Ba2FeF6 (I422, Bi2NbO5F type) | measured | unit cell a = 4.154 Å, c = 16.084 Å
CeFe4Sb12 (Im-3, filled skutterudite) | measured | unit cell a = 9.135 Å
NiMnSb (F-43m, C1b half-Heusler) | measured | unit cell a = 5.903 Å
Ti5O9 (triclinic, 298 K) | measured | unit cell a = 5.577 Å
AgSbS2 (miargyrite, 298 K) | measured | unit cell a = 12.862 Å, c = 13.22 Å
Dy (P63/mmc, hcp, 298 K) | measured | unit cell c = 5.666 Å
LiNi0.5Mn1.5O4 (spinel) | measured | unit cell a = 8.178 Å
TbO1.809 (triclinic) | measured | unit cell a = 13.8 Å, b = 16.2 Å, c = 12.1 Å
ZnO (film, as-deposited, strained nanocrystallites in partly amorphous film, along c) | measured | unit cell c = 5.367 Å
Yb5S7 (monoclinic) | measured | unit cell a = 12.6 Å, b = 3.79 Å, c = 11.29 Å
BaFe3(AsO4)2(OH)5 (dussertite) | measured | unit cell a = 7.4 Å, c = 17.48 Å
NbF4 (I4/mmm, SnF4 type) | measured | unit cell c = 8.162 Å
Y0.5Sm0.5SrBaCu3O6.94 (polycrystal, orthorhombic perovskite, oxygen-annealed only) | measured | unit cell a = 3.83 Å, b = 3.86 Å, c = 11.58 Å
SrZrO3 (I4/mcm, tetragonal, high-temperature form, above 900 C) | measured | unit cell a = 5.85 Å, c = 8.295 Å
NiAl (β') | measured | unit cell a = 2.887 Å
NpRu2 (Fd-3m, cubic Laves phase (MgCu2 type)) | measured | unit cell a = 7.446 Å